composition, source, activation energy of diffusion [kJ/mol]
"Nb (chemical diffusion, for N, 1073 to 1873 K)", measured, 162.6